Values from experiment

formula	formation enthalpy (experimental) [kcal/mol]
Gd2(SO4)3(H2O)8 (298 K)	-1513
Na2S4	-99
K2SO3 (298 K)	-272
FeF2 (P42/mnm, rutile)	-168
NaMnCl3 (298 K)	-214.5
PuC2 (298 K)	-8.25
KAlH4 (298 K)	-39.8
MgO (298 K)	-143.6
Na2Mg2Si6O15 (crystalline, not glass, 298 K)	-1771.8
AuSn4 (298.15 K)	-9.25
CoBr2(H2O)6 (298 K)	-482.8
UO2 (298 K)	-260